Task: give the experimental result for I (orthorhombic, along c, drift, 298 K).
Answer: hole mobility 2.1 cm²/(V s)

Q: What hole mobility has been measured for CuInSe2 (tetragonal)?
A: 20 cm²/(V s).